Values from experiment

As measured, InAs (from low-temperature measurements) is found to have a hole mass of 0.4 m_e.

As measured, PbSe (band edge, transverse, 4 K) is found to have a hole mass of 0.034 m_e.

ZnSe was studied experimentally, and its hole mass equals 0.75 m_e.

As measured, CrSi2 (P6222, C40, density-of-states, approximate) is found to have a hole mass of 5 m_e.